Measurements on AgIn2 (I4/mcm, C16, approximate) yield a superconducting temperature of 2.4 K. By experiment, one obtains for Nb0.801Si0.199 (Pm-3n, film, A15, approximate value, laser-annealed 1000 A film) a superconducting temperature of 4 K. By experiment, one obtains for Co0.2Ni0.1Cu0.1Rh0.3Ir0.3Zr2 (I4/mcm, CuAl2 type) a superconducting temperature of 7.8 K.